Experimental results

composition & method & electronic permittivity \\
\hline
KBr (Fm-3m, NaCl type) & experiment & 2.3 \\